Laboratory data

## Tb3Fe5O12 (Ia-3d, garnet, tetrahedral Fe site, for Fe-O, 673 K)
Measured results
bond length: 1.862 Å

## Ti0.995Cu0.005 (hcp, around dilute Cu impurity, for Cu-Ti)
Measured results
bond length: 2.875 Å

## WSCl4 (P-1, shortest of several W-Cl distances, for W-Cl)
Measured results
bond length: 2.27 Å

## NaB15 (Imma, average of 4 nearest, for Na-B)
Measured results
bond length: 2.551 Å

## KAuO2 (Pmmm, powder, for K-O)
Measured results
bond length: 2.77 Å

## Cr (for Cr-Cr)
Measured results
bond length: 2.51 Å

## Co(NH3)4(H2O)2TlCl6 (Pa-3, for Tl-Cl)
Measured results
bond length: 2.54 Å

## Tm5(BO3)2F9 (C2/c, shortest Tm-O distance, for Tm-O, 293 K)
Measured results
bond length: 2.289 Å

## La (close-packed hexagonal, for La-La, 298 K)
Measured results
bond length: 3.75 Å

## Pb9Sb8S21 (semseyite, shortest bond, third Sb site, for Sb-S)
Measured results
bond length: 2.38 Å

## Fe16N2 (I4/mmm, α'', Fe(I) site, axial, for Fe-N)
Measured results
bond length: 1.79 Å

## Y2C3 (I-43d, Pu2C3 type, C2 dumbbell, for C-C)
Measured results
bond length: 1.298 Å

## Th(NO3)4(H2O)5 (water 2, H1, for O-H)
Measured results
bond length: 0.97 Å

## La0.5Ca0.5Mn0.85Cu0.15O3 (Pnma, powder, orthorhombic perovskite, shortest Mn-O(2) bond, nominal composition, for Mn-O, 300 K)
Measured results
bond length: 1.8848 Å

## RhBi (P63/mmc, NiAs type, for Rh-Bi)
Measured results
bond length: 2.76 Å

## SNSbF6 (Pbca, not corrected for libration, for S-N, 293 K)
Measured results
bond length: 1.361 Å